Reported measurements

PuO2 (Fm-3m, fluorite, 298 K) was studied experimentally, and its formation enthalpy equals -1055.8 kJ/mol. K2IrCl6 was studied experimentally, and its formation enthalpy equals -1196 kJ/mol. Fe3C (298 K) was studied experimentally, and its formation enthalpy equals 20.92 kJ/mol. As measured, Mn5N2 (298 K) is found to have a formation enthalpy of -234 kJ/mol. As measured, CaAl2Si2O8 (298 K) is found to have a formation enthalpy of -4227.9 kJ/mol. As measured, UO3 (α, 298 K) is found to have a formation enthalpy of -1221.7 kJ/mol. Cr2Se3 (derived from transport rate data) was studied experimentally, and its formation enthalpy equals -268 kJ/mol. As measured, CaH2 (298 K) is found to have a formation enthalpy of -174.3 kJ/mol.